Laboratory data

Zn5(CO3)2(OH)6 (at 589 nm, hydrozincite, least principal value) by measurement -> refractive index 1.6
Ge (below the gap) by measurement -> refractive index 4
Sb2Se3 (amorphous, at 800 nm) by measurement -> refractive index 3.7
RbH2AsO4 (at 750 nm, in the basal plane) by measurement -> refractive index 1.6
Pt(NH3)2(NO2)2BrCl (isomer with NH3 trans to NO2, greatest principal value) by measurement -> refractive index 1.9
LiClO4(H2O)3 (at 1064 nm, hexagonal, along c) by measurement -> refractive index 1.4
BaF2 (at 500 nm) by measurement -> refractive index 1.5
MgF2 (polycrystal, at 5000 nm) by measurement -> refractive index 1.3
Ti (polycrystal, at 886 nm) by measurement -> refractive index 3.2
(PNF2)4 (P21/c, monoclinic, greatest principal value) by measurement -> refractive index 1.5
Cu2SO5 (at 589 nm, dolerophane, middle principal value) by measurement -> refractive index 1.8
YVO4 (at 633 nm, tetragonal, in the basal plane) by measurement -> refractive index 2
SiO2 (at 589 nm, cristobalite, tetragonal (called β in source), in the basal plane) by measurement -> refractive index 1.5
ZnS (at 2300 nm) by measurement -> refractive index 2.3
NH4Eu(SO4)2 (at 589 nm, least principal value) by measurement -> refractive index 1.6
NH4HF2 (at 589 nm, solid, single value) by measurement -> refractive index 1.4